{"formula": "C (film, diamond, plasma CVD diamond)", "source": "lab-measured", "thermal conductivity [W/(m K)]": 400}
{"formula": "SiO2 (amorphous, fused silica, 1273 K)", "source": "lab-measured", "thermal conductivity [W/(m K)]": 2.1}
{"formula": "K2Bi7.2Sb0.8Se13 (total, not corrected for radiation loss, 298 K)", "source": "lab-measured", "thermal conductivity [W/(m K)]": 1.9}
{"formula": "Os (P63/mmc, hcp, 300 K)", "source": "lab-measured", "thermal conductivity [W/(m K)]": 87.6}
{"formula": "ZrC (461 K)", "source": "lab-measured", "thermal conductivity [W/(m K)]": 27.2}
{"formula": "In2Te3 (β, 300 K)", "source": "lab-measured", "thermal conductivity [W/(m K)]": 0.695}
{"formula": "CaCO3 (R-3c, calcite, in the basal plane, 273 K)", "source": "lab-measured", "thermal conductivity [W/(m K)]": 3.473}
{"formula": "CaCO3 (Pnma, polycrystal, aragonite, mineral aggregate, average over orientations, 298 K)", "source": "lab-measured", "thermal conductivity [W/(m K)]": 2.23}
{"formula": "Ca5(PO4)3F (P63/m, apatite, Nd-doped, along c)", "source": "lab-measured", "thermal conductivity [W/(m K)]": 2}
{"formula": "Na (293 K)", "source": "lab-measured", "thermal conductivity [W/(m K)]": 134}
{"formula": "ZrB2", "source": "lab-measured", "thermal conductivity [W/(m K)]": 60}
{"formula": "Si3N4 (ceramic, pressureless sintered)", "source": "lab-measured", "thermal conductivity [W/(m K)]": 29}
{"formula": "Zr0.5Hf0.5Co0.9Ni0.1Sb (half-Heusler, n-type, approximate, 298 K)", "source": "lab-measured", "thermal conductivity [W/(m K)]": 5.5}
{"formula": "Sb (600 K)", "source": "lab-measured", "thermal conductivity [W/(m K)]": 18.3}
{"formula": "Cu0.581Ni0.419 (293 K)", "source": "lab-measured", "thermal conductivity [W/(m K)]": 22.7}
{"formula": "Cu3AsSe4 (298 K)", "source": "lab-measured", "thermal conductivity [W/(m K)]": 3.4}
{"formula": "U (polycrystal, γ, approximate, 1173 K)", "source": "lab-measured", "thermal conductivity [W/(m K)]": 54.4}
{"formula": "Al2O3 (ceramic, 99.9% Al2O3, translucent, 293 K)", "source": "lab-measured", "thermal conductivity [W/(m K)]": 39.7}
{"formula": "Ni (100 K)", "source": "lab-measured", "thermal conductivity [W/(m K)]": 164}
{"formula": "Al2O3 (polycrystal, 98% dense, 400 K)", "source": "lab-measured", "thermal conductivity [W/(m K)]": 26}
{"formula": "MgB2 (4.2 K)", "source": "lab-measured", "thermal conductivity [W/(m K)]": 0.3}
{"formula": "Gd2Zr2O7 (1473 K)", "source": "lab-measured", "thermal conductivity [W/(m K)]": 1.91}
{"formula": "Ge (673 K)", "source": "lab-measured", "thermal conductivity [W/(m K)]": 19}
{"formula": "Ca (polycrystal, 99% pure, 300 K)", "source": "lab-measured", "thermal conductivity [W/(m K)]": 184}